FeOOH (Pnma, powder, goethite, centre shift, relative to Rh, for Fe, 400 K) by measurement -> isomer shift 0.2 mm/s
Y3Fe5O12 (Ia-3d, garnet, d site, relative to stainless steel, for Fe) by measurement -> isomer shift 0.4 mm/s
Si (vs alpha-Fe; dilute Fe impurity, interstitial, neutral, for Fe, 298 K) by measurement -> isomer shift 0.4 mm/s
Fe4(OH)8Cl (green rust one, GR1(Cl), relative to alpha-Fe; Fe(II) site D2; interlayer water omitted from formula, for Fe, 78 K) by measurement -> isomer shift 1.3 mm/s
Sb2O4 (α, Sb(V) site, relative to 121Sb in BaSnO3, for Sb, 80 K) by measurement -> isomer shift 0.3 mm/s
CuFeS2 (chalcopyrite, relative to alpha-Fe, first of two fitted Fe sites, for Fe, 110 K) by measurement -> isomer shift 0.28 mm/s
Yb (relative to YbAl2, for Yb, 4.2 K) by measurement -> isomer shift -0.1 mm/s
FeOOH (δ, against bcc Fe; large crystallites, for Fe, 295 K) by measurement -> isomer shift 0.35 mm/s
SnF2 (relative to CaSnO3, for Sn, 85 K) by measurement -> isomer shift 3.5 mm/s
BaFe10Mn2O19 (hexaferrite, 4f1 site, relative to alpha-Fe, for Fe, 80 K) by measurement -> isomer shift 0.24 mm/s
Sn0.56NbS2 (relative to BaSnO3, for Sn, 300 K) by measurement -> isomer shift 3.6 mm/s
Fe2Ta (P63/mmc, C14, relative to alpha-Fe, for Fe, 298 K) by measurement -> isomer shift -0.23 mm/s
AuSc (relative to Au in Pt (197Au, 77 keV), for Au) by measurement -> isomer shift 5.3 mm/s
BaFe2Se3 (powder, centre shift relative to 57Co in Rh source, for Fe, 298 K) by measurement -> isomer shift 0.37 mm/s
FeS2 (pyrite, against alpha-Fe; natural mineral in quartzite, for Fe) by measurement -> isomer shift 0.33 mm/s
Co(OH)2 (α, vs alpha-Fe, 57Co-doped source, emission sign convention (opposite to absorber), for Fe, 298 K) by measurement -> isomer shift -1.3 mm/s
Sn (α, 119Sn, relative to SnO2, for Sn) by measurement -> isomer shift 2 mm/s
Pt0.3Cu0.7 (130 keV transition, relative to Pt metal, for Pt, 4.2 K) by measurement -> isomer shift -0.72 mm/s
Fe3(PO4)O3 (Fe(III), relative to α-iron, for Fe, 295 K) by measurement -> isomer shift 0.34 mm/s
FeCl3 (relative to iron metal at room temperature, for Fe, 77 K) by measurement -> isomer shift 0.53 mm/s
Fe7C3 (film, relative to α-Fe; site with 162 kOe, for Fe, 298 K) by measurement -> isomer shift 0.15 mm/s
Cu2Fe(CN)6 (relative to metallic iron, for Fe, 298 K) by measurement -> isomer shift -0.098 mm/s
(NH4)2FeCl5(H2O) (relative to Fe metal at room temperature, for Fe, 200 K) by measurement -> isomer shift 0.48 mm/s
Y2Fe14B (4e site, vs alpha-Fe, for Fe, 298 K) by measurement -> isomer shift -0.08 mm/s
CaZrTi1.2Nb0.4Fe0.4O7 (polycrystal, zirconolite, relative to metallic iron at 298 K, octahedral Fe site, for Fe, 298 K) by measurement -> isomer shift 0.34 mm/s
LiSn (relative to BaSnO3, 2m site, for Sn, 298 K) by measurement -> isomer shift 2.4 mm/s
Fe0.918C0.082 (martensite, against α-Fe; Fe without near C neighbours, for Fe, 80 K) by measurement -> isomer shift -0.04 mm/s
Co2SnO4 (Fd-3m, spinel, against SnO2; octahedral Sn4+, for Sn, 298 K) by measurement -> isomer shift 0.3 mm/s
LiFePO4 (triphylite, against alpha-iron, natural mineral, high-spin Fe(II), for Fe) by measurement -> isomer shift 1.2 mm/s
CsFeF3 (relative to Fe metal; same for both sites, for Fe, 298 K) by measurement -> isomer shift 1.4 mm/s
SrFeO2.86 (relative to copper, Fe4+, for Fe, 298 K) by measurement -> isomer shift -0.2 mm/s
EuPt2 (against Eu2O3, for Eu, 4.2 K) by measurement -> isomer shift -9.9 mm/s